Measured properties

composition	reflectance (lab-measured) [%]
PtSb0.73Bi0.27 (at 700 nm, stumpflite, R2, polished section)	70.6